Reported measurements

As measured, Nb ((110) face, for H) is found to have a heat of adsorption of 0.55 eV. As measured, W ((100) face, single W adatom on W surface, for W) is found to have a heat of adsorption of 7 eV. As measured, W ((111) face, single adatom binding energy, derived from desorption field relative to W adatom, for Os) is found to have a heat of adsorption of 6.7 eV. As measured, W ((111) face, single adatom binding energy, derived from desorption field relative to W adatom, for W) is found to have a heat of adsorption of 6.7 eV. Mo (polycrystal, desorption activation energy from mean surface lifetime, for I, 1350 to 1500 K) was studied experimentally, and its heat of adsorption equals 3.15 eV. As measured, W ((100) face, initial adsorption energy, for Ba) is found to have a heat of adsorption of 3.48 eV.